S (at 535 nm, orthorhombic, greatest principal value, 293 K) | measured | refractive index 2.3
CaF2 (bulk value) | measured | refractive index 1.4
BaZnF4 (at 1060 nm, middle principal value) | measured | refractive index 1.5
CaMoO4 (at 643.85 nm, in the basal plane, 292.65 K) | measured | refractive index 2
KMg3(AlSi3O10)(OH)2 (phlogopite, natural mica) | measured | refractive index 1.6
Ca10B2Si8O29(H2O)12 (at 589 nm, oyelite, least principal value) | measured | refractive index 1.6
Ca3Fe2(SiO4)3 (at 589 nm, andradite garnet, approximate) | measured | refractive index 1.9
Mg2SiO4 (Pnma, at 1140 nm, forsterite, greatest principal value) | measured | refractive index 1.7